Reported measurements

When Mg(ClO2)2(H2O)6 is measured, the density is 1.619 g/cm³. Researchers measured Tl2PbSiS4 (monoclinic, calculated from lattice parameters) and found that its density is 6.203 g/cm³. Researchers measured As (grey, 298 K) and found that its density is 5.72 g/cm³. Researchers measured SrCO3 (Pnma, strontianite, approximate value) and found that its density is 3.72 g/cm³. Researchers measured ZnAl2O4 (Fd-3m, gahnite (spinel), natural mineral, specific gravity) and found that its density is 4.55 g/cm³. When YS is measured, the density is 4.83 g/cm³. When ThS2 is measured, the density is 7.36 g/cm³. When Ca2SiO4 (Pnma, γ, olivine type) is measured, the density is 2.94 g/cm³. When NiAs2 (rammelsbergite) is measured, the density is 6.97 g/cm³. When AsS (P21/c, realgar, from X-ray cell) is measured, the density is 3.57 g/cm³. When CsHf2(PO4)3 (directly measured density) is measured, the density is 4.87 g/cm³. When BiCl3 (given as specific gravity) is measured, the density is 4.75 g/cm³.